Q: What band gap has been measured for GaN (hexagonal)?
A: 3.4 eV.

Q: What band gap has been measured for Si?
A: 1.08 eV.

Task: give the experimental result for Se (P3121, hexagonal, 300 K).
Answer: band gap 1.8 eV

Q: What band gap has been measured for GaN?
A: 3.44 eV.

Task: give the experimental result for C (Fd-3m, diamond, indirect, 0 K).
Answer: band gap 5.4 eV

Task: give the experimental result for Bi2LaNbO7.
Answer: band gap 2.38 eV

Task: give the experimental result for Cs2SnCl6 (cubic).
Answer: band gap 3.9 eV

Q: What band gap has been measured for Ba4In8Sb16 (approximate)?
A: 0.1 eV.

Task: give the experimental result for KI (direct).
Answer: band gap 6.3 eV

Q: What band gap has been measured for Bi2O3 (indirect)?
A: 2.5 eV.

Q: What band gap has been measured for S (direct)?
A: 2.65 eV.

Task: give the experimental result for AgInTe2 (chalcopyrite, thermal gap at 0 K, 0 K).
Answer: band gap 0.95 eV

Q: What band gap has been measured for Ba4GeSb2Se11 (orthorhombic)?
A: 1.35 eV.

Q: What band gap has been measured for Ga0.97In0.03As (direct, n = 1e17 to 4e17 cm-3, optical absorption and luminescence, 77 K)?
A: 1.47 eV.

Task: give the experimental result for WO3.
Answer: band gap 2.76 eV

Task: give the experimental result for Sb2Se3.
Answer: band gap 1.1 eV

Q: What band gap has been measured for Hg0.6Cd0.4Te (297 K)?
A: 0.42 eV.

Task: give the experimental result for AlN (P63mc, wurtzite, direct, 298 K).
Answer: band gap 6.0 eV

Q: What band gap has been measured for HgI2 (tetragonal (red))?
A: 2.1 eV.

Q: What band gap has been measured for C (diamond)?
A: 5.46 eV.

Task: give the experimental result for Cs3Bi.
Answer: band gap 0.55 eV

Task: give the experimental result for As2S3 (indirect, optical absorption).
Answer: band gap 2.5 eV

Q: What band gap has been measured for Ga0.7In0.3P (direct and indirect gaps equal, absorption, 300 K)?
A: 2.2 eV.

Task: give the experimental result for SiC (α).
Answer: band gap 2.9 eV